Laboratory data

formula, source, density [g/cm³]
"LiAlSi2O6 (P43212, β-spodumene, from X-ray cell)", experimental, 2.374
"MgAl2O4 (spinel, printed as specific gravity of mineral)", experimental, 3.6
Cu (soft (annealed)), experimental, 8.93
"Sm6FeGe2S14 (hexagonal, calculated from X-ray cell)", experimental, 5.199